Measured properties

Experiments find that Bi2S3 (polycrystal, 4f7/2, matrix of sample with 0.25 wt% FeCoNi added, Cl-doped, for Bi) has a core-level binding energy of 158.1 eV.
Experiments find that CsF (4s1/2, for Cs) has a core-level binding energy of 230.3 eV.